{"formula": "UO3 (monoclinic)", "source": "experimental", "density [g/cm³]": 8}
{"formula": "KGd(WO4)2 (monoclinic)", "source": "experimental", "density [g/cm³]": 7.3}
{"formula": "Na3Pb2(SO4)3Cl (hexagonal, calculated from X-ray cell, 873 K)", "source": "experimental", "density [g/cm³]": 4.3}
{"formula": "Al (polycrystal, 99.5% purity, sand cast)", "source": "experimental", "density [g/cm³]": 2.7}
{"formula": "SiO2 (amorphous, fused silica, electrically fused quartz, Type I)", "source": "experimental", "density [g/cm³]": 2.2}
{"formula": "Na3CaB5O10 (P-1, calculated from X-ray cell)", "source": "experimental", "density [g/cm³]": 2.4}
{"formula": "LaCl3 (Ce-activated)", "source": "experimental", "density [g/cm³]": 3.9}
{"formula": "SiO2 (low quartz (β-quartz in the source's naming))", "source": "experimental", "density [g/cm³]": 2.6}